Reported measurements

Experiment gives ZnCMn3 (cubic perovskite, ferromagnetic cubic phase, extrapolated from 231 K) a saturation moment per atom of 0.942 μB.

Experiment gives Y3Fe5O12 (extrapolated to 0 K, 0 K) a saturation moment per atom of 0.25 μB.

Experiment gives Dy (along a, 0 K) a saturation moment per atom of 10.33 μB.

Experiment gives Ho3Fe5O12 (Ia-3d, garnet, 0 K) a saturation moment per atom of 0.685 μB.

Experiments find that Ni0.9465W0.0535 (extrapolated to 0 K, 0 K) has a saturation moment per atom of 0.25 μB.

Experiment gives Ni (fcc) a saturation moment per atom of 0.604 μB.

Experiments find that Mg1.0133Fe1.98V0.0067O4 (Fd-3m, ceramic, spinel, slowly cooled at 10 C/h, 0 K) has a saturation moment per atom of 0.126 μB.

Experiments find that La2Co14B (4.2 K) has a saturation moment per atom of 1.14 μB.

Experiment gives Ni (listed as unpaired spins per atom) a saturation moment per atom of 0.6 μB.

Experiments find that Co (fcc) has a saturation moment per atom of 1.8 μB.

Experiment gives TmFe10Si2 (I4/mmm, ThMn12 type, 293 K) a saturation moment per atom of 0.915 μB.

Experiments find that Co2TiGa (Fm-3m, L2_1) has a saturation moment per atom of 0.2 μB.

Experiments find that Dy0.4Pr0.6Co5 has a saturation moment per atom of 0.95 μB.

Experiment gives Co (film, bcc, 100 Å film on GaAs(001), average including interdiffused interface, 300 K) a saturation moment per atom of 1.4 μB.

Experiments find that Co0.775Mn0.225 has a saturation moment per atom of 0.57 μB.

Experiments find that Y3Fe5O12 (garnet, 0 K) has a saturation moment per atom of 0.248 μB.

Experiment gives Ho3Fe5O12 (garnet, 0 K) a saturation moment per atom of 0.76 μB.

Experiment gives Na5Co3F14 (chiolite, 4.2 K) a saturation moment per atom of 0.141 μB.

Experiments find that UGe2 has a saturation moment per atom of 0.48 μB.

Experiment gives BaFe12O19 (polycrystal, at liquid hydrogen temperature, fields up to 26 kOe) a saturation moment per atom of 0.625 μB.

Experiments find that YFe3 (amorphous, film, nominal composition, sputtered; non-collinear, high-field data extrapolated to zero field, 4.2 K) has a saturation moment per atom of 0.6 μB.

Experiment gives CoFe2O4 (film, spinel, 180 nm continuous film, along c, 10 K) a saturation moment per atom of 0.313 μB.

Experiments find that NdCo10SiC0.5 (I41/amd, powder, BaCd11 type, 4.2 K) has a saturation moment per atom of 0.722 μB.

Experiment gives Ni a saturation moment per atom of 0.606 μB.

Experiments find that HoCuAl (Fe2P type, printed per rare-earth atom) has a saturation moment per atom of 2.86 μB.

Experiment gives MnFe2O4 (spinel) a saturation moment per atom of 0.657 μB.

Experiment gives UCoGe (approximate value) a saturation moment per atom of 0.017 μB.

Experiments find that Fe97N3 (α, 0 K) has a saturation moment per atom of 2.13 μB.

Experiment gives CuCr2Se4 (at 10 kOe, 4 K) a saturation moment per atom of 0.686 μB.

Experiment gives Pr2Fe6Co8B (magnetization at 20 kOe, 298 K) a saturation moment per atom of 1.54 μB.

Experiment gives Ni0.979W0.021 (extrapolated to 0 K) a saturation moment per atom of 0.49 μB.

Experiments find that GdMnSi (P4/nmm, PbFCl type, 77 K) has a saturation moment per atom of 1.7 μB.